Measured properties

When MoS2 (average of 100 local tip contacts, exfoliated multilayer, pristine surface, with Pt, 300 K) is measured, the Schottky barrier for electrons is 300 meV. Researchers measured GaAs ((110) face, 1e+17 carriers per cm³, n-type, metal deposited as clusters on Xe buffer layer, about 35 A coverage, approximate metal-independent value, with Al) and found that its Schottky barrier for electrons is 320 meV.